By experiment, one obtains for Fe2O3 (R-3c, polycrystal, α-Al2O3 type (trigonal), 298 K) a shear modulus of 91.04 GPa.
Measurements on Cd (along 30 deg from c) yield a shear modulus of 18.03 GPa.
Measurements on C (Fd-3m, diamond, isotropic average, 298 K) yield a shear modulus of 535.7 GPa.
By experiment, one obtains for InAs (isotropic average) a shear modulus of 30.5 GPa.
Measurements on Ho (low reliability) yield a shear modulus of 26.7 GPa.
Measurements on TiO2 (P42/mnm, rutile, Hill average from single-crystal constants, 298 K) yield a shear modulus of 109.48 GPa.
Measurements on Ni (polycrystal, soft, 293 K) yield a shear modulus of 75.9 GPa.
By experiment, one obtains for Pt a shear modulus of 62.2 GPa.
Measurements on Al2O3 (ceramic) yield a shear modulus of 154 GPa.
Measurements on Cu0.71Zn0.29 (70/30 brass, 293 K) yield a shear modulus of 41 GPa.
Measurements on Th (Fm-3m, fcc) yield a shear modulus of 28.4 GPa.
Measurements on Pd (wire, 373 K) yield a shear modulus of 50.8 GPa.
By experiment, one obtains for Cu (cubic, 298 K) a shear modulus of 45.07 GPa.
Measurements on Re yield a shear modulus of 174 GPa.
By experiment, one obtains for Al (approximate rounded engineering value) a shear modulus of 27 GPa.
Measurements on Sn (polycrystal, tetragonal) yield a shear modulus of 20.4 GPa.
By experiment, one obtains for FeS2 (pyrite, isotropic mean value for mineral) a shear modulus of 125.8 GPa.
By experiment, one obtains for Mg2Al4Si5O18 (ceramic, cordierite, 98.4% dense, 298 K) a shear modulus of 51 GPa.
By experiment, one obtains for Mg (minimum over crystal directions, 298 K) a shear modulus of 16.7 GPa.
By experiment, one obtains for SiO2 (quartz, Voigt-Reuss-Hill average from single-crystal elastic constants) a shear modulus of 43.7 GPa.
Measurements on CaAl2Si2O8 (anorthite, isotropic aggregate, 298 K) yield a shear modulus of 39.9 GPa.
By experiment, one obtains for CaCO3 (Pnma, aragonite, isotropic aggregate value, 298 K) a shear modulus of 38.5 GPa.
By experiment, one obtains for LiBaF3 (cubic, Hill average of single-crystal elastic constants, 293 K) a shear modulus of 45.78 GPa.
By experiment, one obtains for W (Voigt average from single-crystal elastic constants) a shear modulus of 160 GPa.
By experiment, one obtains for Si (shear between [110] and [-110], along [110], 296 K) a shear modulus of 50.9 GPa.
Measurements on La (P63/mmc, dhcp, 300 K) yield a shear modulus of 14.3 GPa.
Measurements on MoSi2 yield a shear modulus of 191 GPa.
Measurements on MgO (Fm-3m, rock salt, Hill average of single-crystal elastic constants, 298 K) yield a shear modulus of 130.84 GPa.
Measurements on Al (fcc, commercial purity) yield a shear modulus of 26 GPa.
Measurements on LiF yield a shear modulus of 49 GPa.
By experiment, one obtains for Fe (α, single-crystal modulus for specimen axis along the given direction, along [100]) a shear modulus of 115.72 GPa.
By experiment, one obtains for Ni87P13 (amorphous, 523 K) a shear modulus of 40 GPa.